Laboratory data

According to lab measurements, CdBr2 (298 K) has a formation enthalpy of -316 kJ/mol. According to lab measurements, Cs2TaCl6 (298 K) has a formation enthalpy of -1711 kJ/mol. In the laboratory, Mg48Si34O85(OH)62 (antigorite, 298.15 K) shows a formation enthalpy of -71364 kJ/mol. In the laboratory, CuBr2 (monoclinic) shows a formation enthalpy of -141.8 kJ/mol. In the laboratory, PuF3 (hexagonal) shows a formation enthalpy of -1552 kJ/mol. In the laboratory, Mn2O3 (298 K) shows a formation enthalpy of -957.3 kJ/mol. In the laboratory, NaOH (β) shows a formation enthalpy of -426.6 kJ/mol. According to lab measurements, As2O3 (arsenolite, 298 K) has a formation enthalpy of -657 kJ/mol. According to lab measurements, Cu2GeS3 (298 K) has a formation enthalpy of -226 kJ/mol. In the laboratory, YCl3 shows a formation enthalpy of -975 kJ/mol. According to lab measurements, Sm2O3 (cubic C-type, 298.15 K) has a formation enthalpy of -1827.4 kJ/mol. According to lab measurements, MgSO4 (orthorhombic, 298 K) has a formation enthalpy of -1280 kJ/mol.